Reported measurements

B2O3 (1s, for B) by measurement -> core-level binding energy 193.9 eV
Fe2O3 (powder, 2p3/2, for Fe) by measurement -> core-level binding energy 711.1 eV
ZnCO3 (R-3c, smithsonite, 1s, carbonate component, for C) by measurement -> core-level binding energy 289.6 eV
CoOOH (Co 2p3/2, for Co) by measurement -> core-level binding energy 780.2 eV
Ge (3s, for Ge) by measurement -> core-level binding energy 180.1 eV
Hf2Fe (2p3/2, relative to Fermi level, for Fe) by measurement -> core-level binding energy 707 eV
Ag (4p3/2, for Ag) by measurement -> core-level binding energy 58.3 eV
Si32.1C12.8N55.1 (film, 1s, component tentatively assigned to C=N, mixed crystalline and amorphous film, for N) by measurement -> core-level binding energy 399.8 eV
Cd (3d5/2, for Cd) by measurement -> core-level binding energy 405.2 eV
AlO(OH) (boehmite, 2p, for Al) by measurement -> core-level binding energy 74.2 eV
Ni (L3 edge (2p3/2), for Ni) by measurement -> core-level binding energy 852.7 eV
Ba (3d5/2, for Ba) by measurement -> core-level binding energy 781 eV
Cu2ZnSnS4 (film, 3d5/2, electrodeposited and sulfurized film, for Sn) by measurement -> core-level binding energy 486.8 eV
Sb (3d3/2, for Sb) by measurement -> core-level binding energy 537.7 eV
BaTi0.96Fe0.04O3 (P4mm, ceramic, tetragonal perovskite, 2p, lower-energy peak of doublet, for Ti) by measurement -> core-level binding energy 457.61 eV
Mo2C (1s, for C) by measurement -> core-level binding energy 283.85 eV
Cu3BiS3 (film, wittichenite, 2p3/2, sputter-cleaned surface, C 1s at 285.0 eV, for S) by measurement -> core-level binding energy 161.47 eV
CoO (O 1s, for O) by measurement -> core-level binding energy 529.9 eV
Au (4p3/2 (N3), for Au) by measurement -> core-level binding energy 546 eV
Pd (3d5/2, approximate, for Pd) by measurement -> core-level binding energy 335 eV
Ti (2s, for Ti) by measurement -> core-level binding energy 561.1 eV
LiNi0.5Co0.2Mn0.3O2 (R-3m, powder, α-NaFeO2 type, 2p3/2, Ni3+ component of fitted peak, for Ni) by measurement -> core-level binding energy 856 eV
K2SnBr6 (Sn 3d5/2, referenced to internal oxide standard at 232.5 eV, for Sn) by measurement -> core-level binding energy 487.6 eV
Pr2O3 (4p1/2, for Pr) by measurement -> core-level binding energy 237 eV